Values from experiment

Pr (fit above 77 K, for Pr) by measurement -> effective paramagnetic moment 3.56 μB
Eu2O3 (apparent moment at room temperature, for Eu, 298 K) by measurement -> effective paramagnetic moment 3.64 μB